Values from experiment

compound, source, Néel temperature [K]
"SrEr2O4 (Pnma, CaFe2O4 type)", experimental, 0.75
"(Mn0.80Ga0.20)2O3 (cubic, upper magnetic transition TN1)", experimental, 24
"MgCr2O4 (spinel, spiral order)", experimental, 12.5
HoB4 (P4/mbm), experimental, 6.7
"GdRu4P12 (Im-3, filled skutterudite)", experimental, 22
TmMnO3, experimental, 86
"Pr0.667Ca0.333MnO3 (Pnma, orthorhombic, approximate, CE-type order)", experimental, 150
Tl2NiF4, experimental, 100.8
"LaFeO3 (film, orthorhombic, epitaxially strained film on SrTiO3(001), mean-field extrapolation to zero XMLD)", experimental, 670
MnS, experimental, 154
Fe2O3, experimental, 950
"BiFeO3 (R3c, rhombohedral perovskite, approximate)", experimental, 673